Measurements on CdSe (P63mc, wurtzite) yield a melting point of 1260 °C.
By experiment, one obtains for NaClO(H2O)5 a melting point of 27 °C.
Measurements on Cr(NO3)3(H2O)9 (monoclinic) yield a melting point of 66.3 °C.
Measurements on Cl (solid) yield a melting point of -105 °C.
By experiment, one obtains for MoO2Cl2 (under 1.7 bar pressure) a melting point of 170 °C.
By experiment, one obtains for KLi2(OH)3 (incongruent) a melting point of 312 °C.
Measurements on Ag (cubic) yield a melting point of 961 °C.
Measurements on CaTiO3 yield a melting point of 1975 °C.
By experiment, one obtains for MnTiO3 a melting point of 1404 °C.
Measurements on PCl3Br4 yield a melting point of 36.7 °C.
By experiment, one obtains for LaF3 a melting point of 1493 °C.
By experiment, one obtains for LaI3 a melting point of 779 °C.
Measurements on Se (hexagonal-rhombohedral, gray) yield a melting point of 217.4 °C.
Measurements on MoSi2 (tetragonal) yield a melting point of 2020 °C.
By experiment, one obtains for MnP (CoP type) a melting point of 1147 °C.
By experiment, one obtains for KAsO3 a melting point of 660 °C.